Experiments find that BiF3 has a melting point of 730 °C.
Experiments find that Sr3(PO4)2 has a melting point of 1766 °C.
Experiment gives LaAl2 a melting point of 1405 °C.
Experiment gives TaC (approximate) a melting point of 4000 °C.